[experimental] CaB2O(OH)6(H2O)2 (P-1, pentahydroborite, measured specific gravity): density = 2.03 g/cm³
[experimental] CaAl(SiO4)(OH) (P212121, vuagnatite, calculated from unit cell): density = 3.42 g/cm³
[experimental] CuGaSe2 (I-42d, chalcopyrite): density = 5.56 g/cm³
[experimental] Pb2Mn2Si2O9 (kentrolite, natural mineral, specific gravity): density = 6.14 g/cm³
[experimental] RbInSn2Se6 (trigonal, X-ray density): density = 4.832 g/cm³
[experimental] Ni0.444Co0.245Fe0.311 (baked at 425 C; composition taken as weight percent): density = 8.6 g/cm³
[experimental] Tl2LaBr5 (Ce-doped): density = 5.98 g/cm³
[experimental] Y6Ge2.5S14 (hexagonal, Dy6Ge2.5S14 type): density = 4.04 g/cm³